Laboratory data

Q: What magnetic anisotropy constant has been measured for CrO2 (film, effective constant of 200 nm epitaxial film, low temperature)?
A: 0.013 MJ/m³.

Q: What magnetic anisotropy constant has been measured for Sm2Fe17N3 (R-3m, Th2Zn17 type, 298 K)?
A: 8.9 MJ/m³.

Q: What magnetic anisotropy constant has been measured for Fe3O4 (K1)?
A: -0.013 MJ/m³.

Task: give the experimental result for YFe11Ti (4.2 K).
Answer: magnetic anisotropy constant 2 MJ/m³

Q: What magnetic anisotropy constant has been measured for BaZn1.5Fe16.5O27 (W-type hexagonal ferrite, 293 K)?
A: 0.21 MJ/m³.

Q: What magnetic anisotropy constant has been measured for Mn0.17Ni0.58Fe2.25O4 (K1, 90 K)?
A: -0.0066 MJ/m³.

Task: give the experimental result for Y2Co14B (effective K1, 298 K).
Answer: magnetic anisotropy constant -1.4 MJ/m³

Task: give the experimental result for Y3Fe4.995Co0.005O12 (Ia-3d, garnet, 293 K).
Answer: magnetic anisotropy constant -0.00028 MJ/m³